Experimental results

[measured] Fe0.99Au0.01 (at dilute Au impurity in iron matrix, for Au): hyperfine field = 128 T
[measured] Fe1.9Mn1.1Al (fct disordered, average of field distribution; sample also contains L21 phase, for Fe, 80 K): hyperfine field = 19.1 T
[measured] Gd2In (dilute 119Sn impurity in host, for Sn, 5 K): hyperfine field = 38.3 T
[measured] Fe0.5Ni0.5 (fcc, mean of hyperfine field distribution, disordered alloy, for Fe): hyperfine field = 29.3 T